Reported measurements

Zn57Mg34Er9 (quasicrystal, 298 K) by measurement -> thermal conductivity 4.5 W/(m K)
Cu (Fm-3m, fcc) by measurement -> thermal conductivity 381 W/(m K)
Tl (hcp, 293 K) by measurement -> thermal conductivity 46 W/(m K)
GaP (300 K) by measurement -> thermal conductivity 75 W/(m K)
S (amorphous, 300 K) by measurement -> thermal conductivity 0.21 W/(m K)
SiO2 (quartz, in the basal plane, 400 K) by measurement -> thermal conductivity 4.7 W/(m K)
Ge (Fd-3m, 250 K) by measurement -> thermal conductivity 74.9 W/(m K)
Nb (298 K) by measurement -> thermal conductivity 57 W/(m K)
BaF2 by measurement -> thermal conductivity 11.72 W/(m K)
Cu (173 K) by measurement -> thermal conductivity 413 W/(m K)
ZnSb (polycrystal, 1.3e+18 carriers per cm³) by measurement -> thermal conductivity 1.3 W/(m K)
Al2O3 (ceramic, 99.9% alumina, 3.96 g/cm3, 673 K) by measurement -> thermal conductivity 13.4 W/(m K)
TiNbAlC (211 MAX phase, 1300 K) by measurement -> thermal conductivity 24 W/(m K)
Mo0.817W0.183 (0.01 mass% C, 973 K) by measurement -> thermal conductivity 100 W/(m K)
BN (hexagonal, pyrolytic BN, along a, 298 to 1033 K) by measurement -> thermal conductivity 105 W/(m K)
Mo (Im-3m, bcc, 1366 K) by measurement -> thermal conductivity 100 W/(m K)